Laboratory data

Experiments find that Sb2Te3 (R-3m) has a density of 6.57 g/cm³.

Experiment gives V3N (hexagonal) a density of 5.99 g/cm³.

Experiments find that BiCuSeO (P4/nmm, theoretical density from unit cell, 298 K) has a density of 8.9 g/cm³.

Experiment gives Mo2B (tetragonal, theoretical density) a density of 9.23 g/cm³.

Experiments find that Cr5Si3 (P63/mcm, hexagonal, stabilized by C, N or O) has a density of 5.71 g/cm³.

Experiments find that Ni0.4Cu0.6Fe2O4 (Fd-3m, powder, cubic spinel) has a density of 5.48 g/cm³.

Experiment gives Ga8Sb7Te8Cl29 (monoclinic, calculated from X-ray cell, 123 K) a density of 3.6 g/cm³.

Experiment gives Ca5(PO4)3(OH) (ceramic, hydroxyapatite) a density of 3.2 g/cm³.

Experiment gives BaNi2Fe16O27 (W-type hexagonal ferrite) a density of 5.32 g/cm³.

Experiment gives FeTiO3 (R-3, ilmenite) a density of 4.784 g/cm³.

Experiment gives Ni0.758Fe0.219Mo0.023 (75.5Ni-20.8Fe-3.7Mo by weight, slowly cooled) a density of 8.72 g/cm³.

Experiment gives Cs a density of 1.89 g/cm³.